Experiments find that Si (double donor, interstitial, activation energy, for Ti) has a defect level above the valence band of 0.28 eV.
Experiment gives Si (shallow acceptor, for In) a defect level above the valence band of 0.16 eV.